Reported measurements

As measured, Ba2NaNb5O15 (at 633 nm, orthorhombic mm2, r13, unclamped (low frequency)) is found to have a Pockels coefficient of 15 pm/V.
Sr0.75Ba0.25Nb2O6 (P4bm, tetragonal tungsten bronze, r33) was studied experimentally, and its Pockels coefficient equals 1400 pm/V.
NH4H2PO4 (-42m, r63, clamped (high frequency)) was studied experimentally, and its Pockels coefficient equals 5.5 pm/V.
HgS (at 633 nm, trigonal (32), r11, unclamped) was studied experimentally, and its Pockels coefficient equals 3.1 pm/V.